Values from experiment

Sc (thermionic) by measurement -> work function 3.2 eV
Cd (polycrystal) by measurement -> work function 4.1 eV
Ir by measurement -> work function 5 eV
ZrC (1400 to 1800 K) by measurement -> work function 3.8 eV
Zr by measurement -> work function 4 eV
Pd (polycrystal, preferred literature value) by measurement -> work function 5 eV
B by measurement -> work function 4.8 eV
W ((012) face) by measurement -> work function 4.4 eV
Ni ((110) face, from Richardson plot, 1250 to 1570 K) by measurement -> work function 4.6 eV
Si ((111) face, p-type, 1 ohm cm, 7x7 reconstructed, bands flattened by surface photovoltage under He I irradiation, 60 K) by measurement -> work function 5.5 eV
Re by measurement -> work function 5 eV
W ((210) face) by measurement -> work function 4.3 eV
NiO (film, polycrystalline thin film) by measurement -> work function 6.3 eV
BaSe (effective work function, 1043 to 1373 K) by measurement -> work function 2.1 eV
Mo (mean of literature values) by measurement -> work function 4.2 eV
CdTe by measurement -> work function 5 eV
Cd (hcp) by measurement -> work function 4.2 eV
Pt (Fm-3m, (110) face, fcc) by measurement -> work function 5.3 eV
ThO2 by measurement -> work function 2.5 eV
Ni ((111) face) by measurement -> work function 5.2 eV
CrB by measurement -> work function 3 eV
W (Richardson work function, ribbon surface 6 deg off (311) and 7.5 deg off (211)) by measurement -> work function 4.2 eV
Mg (clean surface in vacuum, average value) by measurement -> work function 3.7 eV
W ((110) face, effective thermionic (Richardson) work function, best estimate from several measurements) by measurement -> work function 5.3 eV
LaB6 ((210) face, before oxygen exposure) by measurement -> work function 2.2 eV
Re (polycrystal, not well substantiated) by measurement -> work function 5 eV
W (film, condensed at 90 K, annealed at 403 K, 90 K) by measurement -> work function 4.5 eV
Ta (film, metal gate) by measurement -> work function 4.2 eV
Pt (average of literature values) by measurement -> work function 5.4 eV
Bi (film, evaporated, disordered state) by measurement -> work function 4.2 eV
ZnO ((0001) face, cleaved at 300 K) by measurement -> work function 4.2 eV
Fe (clean surface in vacuum) by measurement -> work function 4.5 eV